Laboratory data

Measurements on (ZrO2)0.97(Y2O3)0.03 (ceramic, tetragonal) yield a Vickers hardness of 1300 kgf/mm².